- Ni2MnSn (Fm-3m, L2_1 Heusler, for Mn): effective paramagnetic moment (measured) 4.9 μB
- UGe2 (for U): effective paramagnetic moment (measured) 2.6 μB